What is the band gap of LaGaO3? It is 4.4 eV. In0.7Ga0.3As has a band gap of 0.58 eV.